formula, source, unit cell
Ge2Bi2Te5 (trigonal), measured, "a = 4.29 Å, c = 17.35 Å"
TaF5 (monoclinic), measured, "a = 9.64 Å, b = 14.45 Å, c = 5.12 Å"
AlC4B24 (oC58), measured, "a = 5.69 Å, b = 8.88 Å, c = 9.1 Å"
Gd6Ga3.33S14 (Ce6Al3.33S14 type), measured, "a = 9.72 Å, c = 6.08 Å"